Measured properties

By experiment, one obtains for Nb3Ge (Pm-3n, film, A15, before irradiation, from lattice parameter, for Nb-Ge) a bond length of 2.87 Å.
Measurements on TiSe2 (P-3m1, CdI2 type, for Ti-Se) yield a bond length of 2.52 Å.
Measurements on Ru(NH3)5Cl3 (Cl bonded to Ru, for Ru-Cl) yield a bond length of 2.34 Å.
By experiment, one obtains for Sc (hexagonal, to closest atom out of basal plane, for Sc-Sc) a bond length of 3.24 Å.